Laboratory data

formula	activation energy of diffusion (measured) [kJ/mol]
Ta (polycrystal, for Ta, 1523 to 2493 K)	413.2